Task: give the experimental result for CsB12Be4Al4O28 (P-43m, rhodizite).
Answer: density 3.44 g/cm³

Q: What density has been measured for AlB10 (orthorhombic, theoretical density)?
A: 2.54 g/cm³.

Q: What density has been measured for Al2O3 (corundum)?
A: 3.9869 g/cm³.

Task: give the experimental result for Ca(La0.5Ta0.5)O3 (perovskite-type).
Answer: density 6.111 g/cm³

Task: give the experimental result for Ca3Al2(SiO4)3 (Ia-3d, garnet, specific gravity).
Answer: density 3.56 g/cm³

Q: What density has been measured for ZnS (Ag-doped scintillator)?
A: 4.09 g/cm³.

Q: What density has been measured for GaPO4(H2O)2 (monoclinic)?
A: 3 g/cm³.

Task: give the experimental result for Nb2Be19 (hexagonal, theoretical density).
Answer: density 3.15 g/cm³

Q: What density has been measured for As2Se3 (amorphous, glass)?
A: 4.69 g/cm³.

Q: What density has been measured for Cs (Im-3m, bcc, 298 K)?
A: 1.87 g/cm³.

Q: What density has been measured for LiF?
A: 2.646 g/cm³.

Q: What density has been measured for TiO2 (P42/mnm, rutile)?
A: 4.245 g/cm³.

Q: What density has been measured for Fe3Al2Si3O12 (Ia-3d, almandite (garnet), 296 K)?
A: 4.312 g/cm³.

Task: give the experimental result for Be3Al2Si6O18 (beryl, aquamarine variety).
Answer: density 2.71 g/cm³

Q: What density has been measured for MnWO4 (hübnerite)?
A: 7.1 g/cm³.

Q: What density has been measured for SnCl4(H2O)5 (C2/c, monoclinic)?
A: 2.2 g/cm³.